As measured, Ta2B (I4/mcm, C16 (CuAl2 type)) is found to have a unit cell of a = 5.783 Å, c = 4.866 Å.

Hg4N2(SO4)(H2O) (F-43m, mosesite) was studied experimentally, and its unit cell equals a = 9.503 Å.

As measured, AgHgSI (high-temperature orthorhombic) is found to have a unit cell of a = 7.723 Å.

Ni3Sn4 (powder, Ni3Sn4 type) was studied experimentally, and its unit cell equals b = 4.079 Å.

Pr0.33TaO3 (orthorhombic perovskite) was studied experimentally, and its unit cell equals a = 3.91 Å, b = 3.92 Å, c = 7.78 Å.

As measured, Ti2GeC (P63/mmc, H-phase) is found to have a unit cell of a = 3.079 Å, c = 12.93 Å.

As measured, CuGaSe2 (I-42d, chalcopyrite) is found to have a unit cell of a = 5.614 Å.

Cr23C6 (fcc) was studied experimentally, and its unit cell equals a = 10.638 Å.

MgTi2O4 (Fd-3m, powder, spinel) was studied experimentally, and its unit cell equals a = 8.474 Å.

Cu1.5Mn1.5O4 (Fd-3m, spinel) was studied experimentally, and its unit cell equals a = 8.28 Å.

CoO (cubic cell) was studied experimentally, and its unit cell equals a = 4.25 Å.

As measured, YAlO3 (perovskite, orthorhombic) is found to have a unit cell of a = 5.332 Å, b = 7.356 Å, c = 5.176 Å.

As measured, V40Ti26Cr34 (Im-3m, bcc) is found to have a unit cell of a = 3.033 Å.

As measured, Ni3GaSb (ε, hexagonal) is found to have a unit cell of a = 4.013 Å.

As measured, Ti3B4 (D7_b, Ta3B4 type) is found to have a unit cell of a = 3.26 Å, b = 13.73 Å, c = 3.04 Å.

TiS3 (monoclinic) was studied experimentally, and its unit cell equals b = 3.38 Å.

NiTe2 (melonite) was studied experimentally, and its unit cell equals a = 3.83 Å, c = 5.25 Å.

As measured, MnI2 (P-3m1, CdI2 type) is found to have a unit cell of a = 4.15 Å.

As measured, YB4 (P4/mbm, UB4 type, 298 K) is found to have a unit cell of a = 7.098 Å.

SrSO4 (celestite) was studied experimentally, and its unit cell equals a = 8.38 Å, b = 5.37 Å, c = 6.85 Å.

SmInAu (P-62m, powder, Fe2P type) was studied experimentally, and its unit cell equals c = 4.04 Å.

Bi3Sr (Pm-3m, L1_2) was studied experimentally, and its unit cell equals a = 5.042 Å.

As measured, Cu2Se (P42/n, bellidoite) is found to have a unit cell of a = 11.52 Å, c = 11.74 Å.

As measured, ZrTiO4 (Pnab, 298 K) is found to have a unit cell of a = 5.036 Å, b = 5.487 Å, c = 4.802 Å.